When (NH4)2SnCl6 (cubic, 292 K) is measured, the density is 2.4 g/cm³. Researchers measured Mg0.34Fe0.66Al2(PO4)2(OH)2 (scorzalite, natural mineral, Mg:Fe from its analysis) and found that its density is 3.268 g/cm³. When MnAs (hexagonal) is measured, the density is 6.18 g/cm³. Researchers measured WSe2 (P63/mmc, 2H) and found that its density is 9.35 g/cm³.